Measured properties

- KGeOPO4 (at 589 nm, greatest principal value): refractive index (experimental) 1.6732
- CaCl2 (at 589 nm, 298 K): refractive index (experimental) 1.52
- SrSO4 (at 486 nm, celestine, least principal value, 291 K): refractive index (experimental) 1.6273
- MgSiO3 (at 589 nm, enstatite, average for natural mineral, middle principal value): refractive index (experimental) 1.652
- MgSO4(H2O)7 (at 589 nm, middle principal value): refractive index (experimental) 1.4555
- TiO2 (Pbca, at 598 nm, brookite, greatest principal value, 298 K): refractive index (experimental) 2.7
- (NH4)2Mn(SO4)2(H2O)6 (at 434 nm, greatest principal value, 298 K): refractive index (experimental) 1.5025
- Na4ClSi3Al3O12 (at 671 nm, sodalite, natural sample, Li line): refractive index (experimental) 1.4806
- SrB6O10(H2O)4 (P21/c, at 589 nm, tunellite, greatest principal value): refractive index (experimental) 1.569
- CrPO4(H2O)6 (at 589 nm, greatest principal value): refractive index (experimental) 1.599
- MgO (at 589 nm, periclase): refractive index (experimental) 1.735
- BaCu3(VO4)2(OH)2 (at 589 nm, vésigniéite, middle principal value): refractive index (experimental) 2.04